Experimental results

As measured, LiCl is found to have a formation enthalpy of -94 kcal/mol.
As measured, PbCl2 (298 K) is found to have a formation enthalpy of -86 kcal/mol.
As measured, Cr2N (298 K) is found to have a formation enthalpy of -26 kcal/mol.
As measured, UO2 (298 K) is found to have a formation enthalpy of -270 kcal/mol.
As measured, B2S3 (crystalline, 298.15 K) is found to have a formation enthalpy of -60 kcal/mol.
LiAlSi2O6 (α-spodumene, 298 K) was studied experimentally, and its formation enthalpy equals -729 kcal/mol.
WCl5 (298 K) was studied experimentally, and its formation enthalpy equals -123 kcal/mol.
As measured, FeSe (crystalline) is found to have a formation enthalpy of -16 kcal/mol.